Reported measurements

Q: What density has been measured for CrO2 (tetragonal)?
A: 4.8 g/cm³.